Measurements on Mn(H2PO4)2(H2O)2 (P21/c, non-hydroxyl oxygen, for P-O) yield a bond length of 1.507 Å.

Measurements on Li(N2H5)SO4 (mean over LiO4 tetrahedron, for Li-O) yield a bond length of 1.94 Å.

By experiment, one obtains for Co (Fm-3m, fcc, metastable phase, for Co-Co, 298 K) a bond length of 2.511 Å.

Measurements on SeO2 (shared in-chain oxygen, for Se-O) yield a bond length of 1.78 Å.

Measurements on Sn (white tin, 4 nearest neighbours, for Sn-Sn) yield a bond length of 3.02 Å.

Measurements on Ge0.64Si0.36 (amorphous, hydrogenated alloy (a-Ge-Si:H), for Ge-Si) yield a bond length of 2.38 Å.

By experiment, one obtains for Mg(OH)2 (P-3m1, brucite, for O-H) a bond length of 0.958 Å.

Measurements on Cs2UNb6Cl15O3 (mean, inner O ligand, for Nb-O) yield a bond length of 1.956 Å.

By experiment, one obtains for Y2SiO5 (C2/c, monoclinic, mean, 6-coordinate Y(II) site, for Y-O) a bond length of 2.252 Å.

By experiment, one obtains for C (graphite, for C-C) a bond length of 1.4 Å.

By experiment, one obtains for AlB2 (P6/mmm, hP3-AlB2 type, for B-B) a bond length of 1.732 Å.

By experiment, one obtains for IrF3 (for Ir-F) a bond length of 2.01 Å.

By experiment, one obtains for Ga (amorphous, film, first peak of radial distribution function, for Ga-Ga, 4.2 K) a bond length of 2.78 Å.

Measurements on RbBiF4 (Fm-3m, fluorite, for Bi-F, 473 K) yield a bond length of 2.6 Å.

Measurements on MnAlF5 (Ama2, to F(2) site, for Al-F) yield a bond length of 1.92 Å.

Measurements on EuErCuTe3 (Cmcm, KZrCuS3 type, average over coordination polyhedron, for Er-Te) yield a bond length of 3.037 Å.

Measurements on Lu3Al5O12 (Ia-3d, garnet, shorter of the two dodecahedral-site bond lengths, for Lu-O) yield a bond length of 2.276 Å.

By experiment, one obtains for RbI (Fm-3m, rocksalt, for Rb-I, 293 K) a bond length of 3.671 Å.

By experiment, one obtains for PaBr4 (ThCl4 type, for Pa-Br) a bond length of 2.77 Å.

Measurements on RuO2 (rutile type, four of the six M-X bonds, for Ru-O) yield a bond length of 1.985 Å.

Measurements on NaH (Fm-3m, NaCl type (B1), for Na-H) yield a bond length of 2.445 Å.

By experiment, one obtains for Na4P2O7(H2O)10 (bridging (shared) oxygen, for P-O) a bond length of 1.63 Å.

Measurements on Th (Fm-3m, fcc, for Th-Th) yield a bond length of 3.61 Å.

By experiment, one obtains for As (R-3m, A7, for As-As, 298 K) a bond length of 2.517 Å.